Experiment gives LiNbO3 (at 633 nm, polarised along 35° Y) a refractive index of 2.2.

Experiment gives Ca4(CO3)Si6Al6O24 (I4/m, at 589 nm, meionite, in the basal plane) a refractive index of 1.595.

Experiment gives (NH4)2Mn(SO4)2(H2O)6 (at 589 nm, Tutton's salt, least principal value) a refractive index of 1.4801.

Experiment gives KTa0.65Nb0.35O3 (Pm-3m, at 632.8 nm, cubic perovskite, 285 to 310 K) a refractive index of 2.29.

Experiments find that CaAl2Si3O10(H2O)3 (at 589 nm, scolecite, greatest principal value) has a refractive index of 1.523.

Experiment gives (NH4)3H(SO4)2 (at 589 nm, letovicite, least principal value) a refractive index of 1.501.

Experiments find that LiNbO3 (at 1152 nm, in the basal plane) has a refractive index of 2.2278.

Experiments find that Cs2Fe(SO4)2(H2O)6 (at 589 nm, middle principal value, 298 K) has a refractive index of 1.5035.

Experiments find that BaSi3Al2O10(H2O)4 (at 589 nm, edingtonite, orthorhombic, middle principal value) has a refractive index of 1.553.

Experiments find that KCl (at 8250.5 nm) has a refractive index of 1.4627.

Experiment gives BiB3O6 (C2, at 1064 nm, greatest principal value, 298 K) a refractive index of 1.917.

Experiment gives In0.52Al0.48As (at 1550 nm) a refractive index of 3.22.

Experiments find that KLiMg2Si4O10F2 (at 589 nm, taeniolite, least principal value) has a refractive index of 1.54.

Experiment gives Na2Mg4Mn12As2Si12O43(OH)6 (at 589 nm, johninnesite, middle principal value) a refractive index of 1.6968.

Experiment gives Mg3Al2(SiO4)3 (at 589 nm, pyrope) a refractive index of 1.713.

Experiment gives Cu2(OH)3Cl (at 589 nm, paratacamite, greatest principal value) a refractive index of 1.848.

Experiments find that LiAlSi2O6(H2O) (at 589 nm, bikitaite, greatest principal value) has a refractive index of 1.522.

Experiment gives NaI (at 415 nm, Tl-doped scintillator) a refractive index of 1.85.

Experiment gives Se (at 344 nm, along c) a refractive index of 3.3908.

Experiment gives K2S2O6 (at 656 nm, along c) a refractive index of 1.5119.

Experiment gives AlSb (zincblende) a refractive index of 3.2.

Experiments find that Li(N2H5)BeF4 (at 577 nm, middle principal value) has a refractive index of 1.4042.

Experiment gives Al2SiO5 (Pnma, at 589 nm, sillimanite, mean refractive index over directions) a refractive index of 1.666.

Experiments find that BeAl2O4 (chrysoberyl, yellow light, greatest principal value) has a refractive index of 1.7565.

Experiment gives SiO2 (P222, at 589 nm, tridymite (low, orthorhombic), least principal value) a refractive index of 1.469.

Experiments find that MgPu(NO3)6(H2O)8 (at 589 nm, least principal value) has a refractive index of 1.538.

Experiment gives BaTiO3 (at 550 nm, tetragonal 4mm, in the basal plane) a refractive index of 2.46.

Experiments find that PbCO3 (cerussite, yellow light, middle principal value) has a refractive index of 2.0728.

Experiments find that Nd2(MoO4)3 (at 589 nm, least principal value) has a refractive index of 2.0218.

Experiments find that GaP (F-43m, at 700 nm, zincblende) has a refractive index of 3.2462.

Experiment gives Al2SiO5 (Pnnm, at 589 nm, andalusite, least principal value) a refractive index of 1.627.

Experiments find that Al2O3 (at 589 nm, corundum, ruby, Cr-doped, greatest principal value) has a refractive index of 1.772.